Task: give the experimental result for CaF2 (at 2500 nm).
Answer: refractive index 1.4

Q: What refractive index has been measured for Sr(OH)2 (at 589 nm, least principal value)?
A: 1.6.

Q: What refractive index has been measured for Li2O (at 589.3 nm, 293 K)?
A: 1.6.

Q: What refractive index has been measured for MgCO3(H2O)3 (at 589 nm, middle principal value)?
A: 1.5.

Task: give the experimental result for Ag2SO4.
Answer: refractive index 1.8

Q: What refractive index has been measured for CaTe3O8 (C2/c, at 589 nm, carlfriesite, greatest principal value)?
A: 2.2.

Q: What refractive index has been measured for Ge (film, at 1000 nm, 298 K)?
A: 5.1.

Q: What refractive index has been measured for ZnCO3 (R-3c, at 535 nm, smithsonite, along c)?
A: 1.6.

Q: What refractive index has been measured for InSb (at 590 nm, 300 K)?
A: 4.2.

Task: give the experimental result for PbAl3(AsO4)(SO4)(OH)6 (R-3m, at 589 nm, hidalgoite, along c).
Answer: refractive index 1.7

Task: give the experimental result for FeGe(OH)6 (at 589 nm, stottite, in the basal plane).
Answer: refractive index 1.7

Task: give the experimental result for Fe3(PO4)2(H2O)8 (at 589 nm, vivianite, least principal value).
Answer: refractive index 1.6

Task: give the experimental result for Rb2Cu(SO4)2(H2O)6 (at 589 nm, Tutton's salt, least principal value).
Answer: refractive index 1.5

Q: What refractive index has been measured for CdTe (long-wavelength electronic limit n_inf, extrapolated)?
A: 2.7.

Task: give the experimental result for ZnS (approximate, infrared).
Answer: refractive index 2.3

Task: give the experimental result for CaCu(UO2)(PO4)2(H2O)4 (C2/m, at 589 nm, ulrichite, middle principal value).
Answer: refractive index 1.6

Q: What refractive index has been measured for CdS (at 10600 nm, hexagonal (6mm), in the basal plane)?
A: 2.2.

Q: What refractive index has been measured for HgO (at 671 nm, montroydite, lithium line, greatest principal value)?
A: 2.6.

Task: give the experimental result for CaSO4 (at 589 nm, γ-anhydrite (soluble anhydrite, hexagonal), varies with preparation method and temperature, in the basal plane).
Answer: refractive index 1.5

Task: give the experimental result for SiO2 (at 404.7 nm, quartz, in the basal plane, 291 K).
Answer: refractive index 1.6

Q: What refractive index has been measured for CaMgSi2O6 (C2/c, at 589 nm, diopside, natural crystal from Ala, not iron-free, middle principal value)?
A: 1.7.

Q: What refractive index has been measured for Ca3.311Mn2.618Mg0.119Zn0.048Fe0.026Si5.940O18 (at 589 nm, bustamite, greatest principal value)?
A: 1.7.

Task: give the experimental result for TeO2 (P41212, at 632.8 nm, paratellurite, in the basal plane).
Answer: refractive index 2.3

Task: give the experimental result for Si2O3 (film, at 550 nm).
Answer: refractive index 1.6

Q: What refractive index has been measured for LiAlSi4O10 (at 589 nm, petalite, single tabulated index)?
A: 1.5.

Task: give the experimental result for K2Pd(CN)4(H2O)1 (middle principal value).
Answer: refractive index 1.5

Q: What refractive index has been measured for LiAlSi2O6 (at 589 nm, spodumene (hiddenite), greatest principal value)?
A: 1.7.

Q: What refractive index has been measured for SiO2 (amorphous, fused silica, IR window material)?
A: 1.5.

Task: give the experimental result for MgF2 (mid-IR window material, rounded value).
Answer: refractive index 1.4

Q: What refractive index has been measured for Cu (at 443 nm)?
A: 1.2.

Task: give the experimental result for (NH4)2SiF6 (at 589 nm, middle principal value).
Answer: refractive index 1.4

Task: give the experimental result for Mg(BO2)(OH) (at 589 nm, szaibelyite, greatest principal value).
Answer: refractive index 1.6